Experimental results

| compound | shear modulus [GPa], lab-measured |
|---|---|
| Dy (low reliability) | 25.4 |
| Pd64Ni16P20 (amorphous) | 33 |
| Cu (isotropic aggregate, 293 K) | 48.3 |
| CsCl | 10 |
| KMgF3 (Pm-3m, perovskite, Hill average of single-crystal constants, 298 K) | 48.86 |
| Y3Al5O12 (Ia-3d, ceramic, garnet, Nd-doped, transparent ceramic) | 115.7 |
| GaN (P63mc, wurtzite) | 121 |
| Ni (polycrystal, nanocrystalline electrodeposit, grain size 30 nm) | 82.06 |